Laboratory data

Researchers measured Pb0.9La0.05Li0.05Zr0.53Ti0.47O3 (ceramic, perovskite, effective r_c) and found that its Pockels coefficient is 580 pm/V. Researchers measured KSr2Nb5O15 (at 633 nm, effective r_c = r33 - (no/ne)^3 r13, 298 K) and found that its Pockels coefficient is 130 pm/V. When LiNbO3 (at 3390 nm, trigonal, r22, clamped) is measured, the Pockels coefficient is 3.1 pm/V. When InP (at 1060 nm, cubic (-43m), r41, unclamped) is measured, the Pockels coefficient is -1.32 pm/V. Researchers measured KH2PO4 (I-42d, tetragonal, r41, unclamped) and found that its Pockels coefficient is 8.6 pm/V. Researchers measured LiNbO3 (trigonal, r33, 5% Mg-doped) and found that its Pockels coefficient is 36 pm/V. When Ba0.25Sr0.75Nb2O6 (tetragonal (4mm), r13, low frequency (unclamped)) is measured, the Pockels coefficient is 64.5 pm/V. When KH2PO4 (at 550 nm, r41, low frequency) is measured, the Pockels coefficient is 8.8 pm/V. Researchers measured LiNbO3 (at 3390 nm, r22, clamped) and found that its Pockels coefficient is 3.1 pm/V. Researchers measured RbTiOPO4 (orthorhombic, r33, x-cut) and found that its Pockels coefficient is 35 pm/V. When LiTaO3 (at 632.8 nm, r13, clamped, 298 K) is measured, the Pockels coefficient is 6.2 pm/V. When K3Li2Nb5O15 (tetragonal, r13) is measured, the Pockels coefficient is 8.9 pm/V.